{"formula": "BaTiO3 (perovskite, cubic to tetragonal)", "source": "experimental", "ferroelectric Curie temperature [°C]": 130}
{"formula": "PbTa2O6 (orthorhombic)", "source": "experimental", "ferroelectric Curie temperature [°C]": 260}